| Material | Band gap (eV) |
|---|---|
| Tl₄GeSe₄ | 1.6 |
| CsGeB₃O₇ | 5.76 |